Q: What linear thermal expansion coefficient has been measured for Al2O3 (polycrystal, 273 to 1900 K)?
A: 8.5 10⁻⁶/K.

Task: give the experimental result for Al2O3 (R-3c, ceramic, α, 99.9% pure, grain size 1-6 um, density 3.96 g/cm3, 298 to 1273 K).
Answer: linear thermal expansion coefficient 8.3 10⁻⁶/K

Task: give the experimental result for Lu2O3 (293 K).
Answer: linear thermal expansion coefficient 5.5 10⁻⁶/K

Q: What linear thermal expansion coefficient has been measured for Al (mean from 0 °C, 273.15 to 873.15 K)?
A: 28 10⁻⁶/K.

Q: What linear thermal expansion coefficient has been measured for Si3N4 (ceramic, mean value)?
A: 3.6 10⁻⁶/K.

Task: give the experimental result for MoSi2 (along a).
Answer: linear thermal expansion coefficient 8.2 10⁻⁶/K

Q: What linear thermal expansion coefficient has been measured for Os (along c, 600 K)?
A: 7 10⁻⁶/K.

Q: What linear thermal expansion coefficient has been measured for Y (1000 K)?
A: 14 10⁻⁶/K.